Reported measurements

Measurements on GaCl3 (solid) yield a density of 2.47 g/cm³. By experiment, one obtains for FePO4(H2O)2 (Pbca, strengite, measured specific gravity, natural mineral) a density of 2.87 g/cm³. Measurements on MgAl2O4 (ceramic, 99.8% pure) yield a density of 3.58 g/cm³. Measurements on SiC (ceramic, hot-pressed, Al-doped) yield a density of 3.2 g/cm³. Measurements on Y2.66Gd0.34Fe4.19Al0.67Mn0.09O12 (Ia-3d, ceramic, garnet, 0.5% porosity, sintered 66 h) yield a density of 5.205 g/cm³. Measurements on Al6Si2O13 (ceramic, mullite, theoretical (pore-free) density, 298 K) yield a density of 3.18 g/cm³. By experiment, one obtains for PbTe (2N n-type doped material, single crystal value) a density of 8.25 g/cm³. By experiment, one obtains for Fe5(PO4)4(OH)2(H2O)2 (giniite) a density of 3.41 g/cm³. Measurements on P4N4Br8 (cyclic tetramer) yield a density of 3.439 g/cm³. Measurements on VO2 (rutile) yield a density of 4.67 g/cm³. Measurements on Os (hex) yield a density of 22.6 g/cm³. Measurements on FeO(OH) (lepidocrocite) yield a density of 3.9 g/cm³. By experiment, one obtains for NH4B3PO6(OH)3(H2O)0.5 (triclinic, calculated from X-ray cell) a density of 1.808 g/cm³. Measurements on Ag3SbS3 (pyrargyrite, natural mineral, specific gravity) yield a density of 5.852 g/cm³. Measurements on HgBr2 (orthorhombic) yield a density of 5.92 g/cm³. By experiment, one obtains for KCrO3Cl a density of 2.5 g/cm³. Measurements on CaF2 (Fm-3m, fluorite, red, uranium-doped) yield a density of 3.181 g/cm³. By experiment, one obtains for Na4Al3(SiO4)3Cl (P-43n, sodalite, specific gravity, natural mineral) a density of 2.3 g/cm³. By experiment, one obtains for Cu5FeS4 (P-421c, bornite) a density of 5.079 g/cm³. By experiment, one obtains for Ag0.9683Sn0.0317 (298 K) a density of 10.434 g/cm³. Measurements on Ce (P63/mmc, hcp) yield a density of 6.81 g/cm³. Measurements on MnSO4(H2O)4 (specific gravity) yield a density of 2.261 g/cm³. Measurements on K2BaI4 (Eu2+-doped) yield a density of 4.12 g/cm³. Measurements on In(OH)3 yield a density of 4.4 g/cm³. Measurements on Hg2(NO3)2(H2O)2 (given as specific gravity) yield a density of 4.79 g/cm³. Measurements on Sn2S3Cl2 yield a density of 3.48 g/cm³. By experiment, one obtains for NbC (fcc (γ)) a density of 7.82 g/cm³. By experiment, one obtains for Na3SbS4(H2O)9 a density of 1.839 g/cm³. Measurements on CaWO4 (scheelite) yield a density of 6.01 g/cm³. By experiment, one obtains for Tl2TeO4 a density of 6.75 g/cm³. By experiment, one obtains for Ca2Na3(SO4)3(OH) (cesanite) a density of 2.79 g/cm³. By experiment, one obtains for TlCl (Pm-3m) a density of 7.005 g/cm³.